Experimental results

composition	refractive index (experimental)
MgCa3(SiO4)2 (at 589 nm, greatest principal value)	1.724
FeSO4(H2O)6 (C2/c, at 589 nm, ferrohexahydrite, least principal value)	1.468
(UO2)6SO4(OH)10(H2O)5 (at 589 nm, meta-uranopilite, greatest principal value)	1.76
Pb2Mn2Si2O9 (at 589 nm, kentrolite, greatest principal value)	2.31
Ca3(AsO4)2(H2O)11 (P-1, at 589 nm, phaunouxite, greatest principal value)	1.556
MnCl2(H2O)2 (C2/m, at 589 nm, greatest principal value)	1.664
Ca2.88Na0.99K0.26Al6.81Si11.15O36(H2O)17.40 (levyne, along c)	1.494
CaTiO3 (at 590 nm, perovskite, orthorhombic, least principal value)	2.3
PbAl2(CO3)2(OH)4(H2O)2 (at 589 nm, dundasite, least principal value)	1.603
Al2Si2O5(OH)4 (kaolin, average index, filler-grade kaolin)	1.56
K2Fe(SO4)2(H2O)4 (C2/m, at 589 nm, mereiterite, least principal value)	1.497
BaTiO3 (at 457.9 nm, tetragonal, melt-grown, along c, 298 K)	2.4825
BaCl2 (monoclinic, single value)	1.7361
Cu3(CO3)2(OH)2 (at 589 nm, azurite, mean over polarisations)	1.77
NaNO3 (at 589 nm, along c)	1.332
Ir (at 1000 nm, fcc)	3.6